Values from experiment

## CoNb3S6 (P6322)
Measured results
magnetic order: antiferromagnetic

## Sc3In (very weak)
Measured results
magnetic order: ferromagnetic

## LaMnO3 (ferromagnetic planes coupled antiferromagnetically)
Measured results
magnetic order: antiferromagnetic

## NdFe4P12 (filled skutterudite)
Measured results
magnetic order: ferromagnetic

## Ce0.3La0.7Ru2Si2 (I4/mmm, ThCr2Si2 type)
Measured results
magnetic order: antiferromagnetic

## IrF6
Measured results
magnetic order: antiferromagnetic

## HoFe4P12 (Im-3, filled skutterudite)
Measured results
magnetic order: ferromagnetic

## GdFe5 (P6/mmm, CaCu5 type)
Measured results
magnetic order: ferrimagnetic

## GdMn2Ge2 (collinear, low-temperature phase)
Measured results
magnetic order: ferrimagnetic

## Sr2MnWO6 (B-site ordered perovskite)
Measured results
magnetic order: antiferromagnetic

## NdFeO3 (orthorhombic distorted perovskite, Fe spins slightly canted, weak ferromagnetism)
Measured results
magnetic order: antiferromagnetic

## Mn1.5Cr(CN)6 (Prussian blue type, fcc, hydrated)
Measured results
magnetic order: ferrimagnetic

## SmPtSi (I41md, LaPtSi type)
Measured results
magnetic order: antiferromagnetic

## LaFe0.5Cr0.5O3 (perovskite, disordered B site)
Measured results
magnetic order: antiferromagnetic

## RbMg0.32Co0.68F3 (6H)
Measured results
magnetic order: ferrimagnetic

## Fe1.3Ti0.7O3 (corundum structure, cation-ordered)
Measured results
magnetic order: ferrimagnetic